Experimental results

Fe2Cr0.95Mn0.05Al (simple cubic, disordered) | experimental | magnetic order ferromagnetic